Values from experiment

| composition | unit cell, measured |
|---|---|
| FeS (polycrystal, troilite, 298 K) | a = 5.969 Å, c = 11.76 Å |
| NiCo (Fm-3m, fcc) | a = 3.532 Å |
| Ag2Pb2Pd9S4 (tetragonal, synthetic) | a = 7.973 Å, c = 9.139 Å |
| AuIn2 (Fm-3m, fluorite) | a = 6.502 Å |